Values from experiment

In the laboratory, GaN (clear bulk crystal) shows a unit cell of a = 3.19 Å, c = 5.19 Å.

In the laboratory, Al3(PO4)(SO4)2(OH)2(H2O)14 (rossiantonite, triclinic) shows a unit cell of a = 10.34 Å.

In the laboratory, Gd2Fe17C2.5 (R-3m, Th2Zn17 type, C content approximate, 298 K) shows a unit cell of a = 8.7 Å, c = 12.61 Å.

In the laboratory, CuNb2O6 (columbite, high-temperature form) shows a unit cell of a = 14.1 Å, b = 5.61 Å, c = 5.12 Å.

In the laboratory, K2TbO3 (β, hexagonal cell) shows a unit cell of a = 3.48 Å, c = 18.62 Å.

In the laboratory, Mn3Ge2S7(NH3)4 (orthorhombic) shows a unit cell of a = 9.11 Å, b = 13.92 Å, c = 12.75 Å.

According to lab measurements, LuNiGa (TiNiSi type) has a unit cell of a = 6.73 Å, b = 4.19 Å, c = 7.17 Å.

According to lab measurements, MoSi2 (P6222, CrSi2 type, hexagonal, 300 K) has a unit cell of a = 4.6 Å, c = 6.55 Å.

According to lab measurements, ZrF4 (powder) has a unit cell of b = 9.87 Å, c = 7.64 Å.

In the laboratory, PtGa2 (Fm-3m, fluorite type) shows a unit cell of a = 5.92 Å.

In the laboratory, MnNb2O6 (columbite) shows a unit cell of a = 14.41 Å.

According to lab measurements, CeTe3 (NdTe3 type) has a unit cell of a = 4.38 Å.

In the laboratory, TbTl (Pm-3m, CsCl type, 298 K) shows a unit cell of a = 3.76 Å.

According to lab measurements, Gd3Sc2Ga3O12 (garnet) has a unit cell of a = 12.56 Å.

According to lab measurements, MoNi4 (tetragonal) has a unit cell of a = 5.72 Å, c = 3.56 Å.

In the laboratory, RbC8 shows a unit cell of a = 4.95 Å, c = 22.78 Å.

According to lab measurements, Pb3U8O24(OH)6(H2O)3 (curite) has a unit cell of a = 12.55 Å, b = 13 Å, c = 8.39 Å.

In the laboratory, LiCoO2 (R-3m, polycrystal, layered R-3m) shows a unit cell of a = 2.81 Å, c = 14.04 Å.

According to lab measurements, P6N6Cl12 (triclinic) has a unit cell of a = 10.6 Å, b = 10.7 Å, c = 11.4 Å.

According to lab measurements, MnAl (τ, ordered face-centred tetragonal, near-stoichiometric composition, metastable, face-centred cell) has a unit cell of a = 3.93 Å, c = 3.56 Å.

In the laboratory, ScCd3 (P63/mmc, Ni3Sn type) shows a unit cell of a = 6.33 Å.

According to lab measurements, Li2PO2N has a unit cell of a = 9.07 Å, b = 5.4 Å, c = 4.69 Å.

In the laboratory, RbBr (Fm-3m, rock-salt) shows a unit cell of a = 6.84 Å.

In the laboratory, CsCoF3 (R-3m, 9R) shows a unit cell of a = 6.2 Å.